Laboratory data

## Ba2ZnS3 (orthorhombic, experimental)
Experimental results
density: 4.5 g/cm³

## KBF4 (Pnma)
Experimental results
density: 2.56 g/cm³

## Fe0.737Si0.164Al0.099 (9.5 wt% Si, 5.5 wt% Al, Sendust)
Experimental results
density: 6.8 g/cm³

## ZnF2 (tetragonal)
Experimental results
density: 4.84 g/cm³

## (PNCl2)3 (cyclic trimer)
Experimental results
density: 1.98 g/cm³

## Cs2Hg27 (Cs2Hg27 type, cubic, calculated from X-ray cell)
Experimental results
density: 12.47 g/cm³

## Si3N4 (amorphous, 300 K)
Experimental results
density: 3 g/cm³

## LiAlO2 (α, theoretical density)
Experimental results
density: 3.4 g/cm³

## CaCl2(H2O)6 (298 K)
Experimental results
density: 1.71 g/cm³

## InSe (R3m, rhombohedral)
Experimental results
density: 5.53 g/cm³

## NaCl (298 K)
Experimental results
density: 2.163 g/cm³

## Ag (Fm-3m, specific gravity of mineral)
Experimental results
density: 10.5 g/cm³

## PbO (293 K)
Experimental results
density: 9.5 g/cm³

## CuSeO3(H2O)2 (P212121, chalcomenite)
Experimental results
density: 3.312 g/cm³

## Na2Ca2(CO3)3 (Amm2, shortite, calculated from X-ray cell)
Experimental results
density: 2.605 g/cm³

## AlAs (F-43m, zincblende, 300 K)
Experimental results
density: 3.717 g/cm³

## Zr(SO4)2(H2O)4 (zircosulfate, orthorhombic)
Experimental results
density: 2.85 g/cm³

## Cu5FeS4 (bornite)
Experimental results
density: 5.06 g/cm³

## Cd3Al2Ge3O12 (Ia-3d, powder, garnet)
Experimental results
density: 5.97 g/cm³

## Cr2AlC
Experimental results
density: 5.1 g/cm³

## Pr2(SO4)3(H2O)5 (monoclinic, 289 K)
Experimental results
density: 3.176 g/cm³

## PrBr3 (P63/m)
Experimental results
density: 5.25 g/cm³

## BaFe3(AsO4)2(OH)5(H2O) (dussertite)
Experimental results
density: 3.75 g/cm³

## Ni (298 K)
Experimental results
density: 8.905 g/cm³